Measured properties

In the laboratory, Cs2SnI6 (Fm-3m, 1e+14 carriers per cm³, K2PtCl6 type, p-type, doped with SnI2, Hall, 298 K) shows a hole mobility of 42 cm²/(V s).

In the laboratory, Si (Fd-3m, diamond, purest material, drift, 300 K) shows a hole mobility of 505 cm²/(V s).

In the laboratory, GeSe2 (amorphous, at 10^3 V/cm, dispersive transport, drift, 298 K) shows a hole mobility of 0.04 cm²/(V s).

In the laboratory, GaAs (film, 4.1e+20 carriers per cm³, p-type, heavily C-doped epilayer, Hall) shows a hole mobility of 40 cm²/(V s).

In the laboratory, MnTe (3.6e+19 carriers per cm³, p-type, hole density as measured at 77 K, 77 K) shows a hole mobility of 250 cm²/(V s).

According to lab measurements, ZnSe (1e+17 carriers per cm³, p-type layer made by P-ion implantation, 298 K) has a hole mobility of 6 cm²/(V s).

According to lab measurements, GaAs (298 K) has a hole mobility of 450 cm²/(V s).

In the laboratory, ZnO (film, 4.7e+16 carriers per cm³, p-type, 11% K-doped, on c-plane sapphire) shows a hole mobility of 8.02 cm²/(V s).

According to lab measurements, Te (3e+14 carriers per cm³, p-type, before irradiation, approximate value, in the basal plane, Hall, 4.2 K) has a hole mobility of 3100 cm²/(V s).

In the laboratory, Cd0.9Zn0.1Te (300 K) shows a hole mobility of 120 cm²/(V s).

According to lab measurements, Hg0.68Cd0.32Te (film, 1.4e+16 carriers per cm³, p-type, As-doped, MOCVD layer, Hall, 77 K) has a hole mobility of 501 cm²/(V s).

In the laboratory, Si (film, 1e+16 carriers per cm³, p-type, 0.5 um (111) film on (111) spinel, Hall) shows a hole mobility of 50 cm²/(V s).